Values from experiment

According to lab measurements, Al (film, sputtered) has a resistivity of 2.7 μΩ cm.
In the laboratory, Zn (electrical conductivity, 293 K) shows a resistivity of 6 μΩ cm.
In the laboratory, Pd (500 K) shows a resistivity of 18 μΩ cm.
In the laboratory, Be (ideal, residual resistivity subtracted, 150 K) shows a resistivity of 0.44 μΩ cm.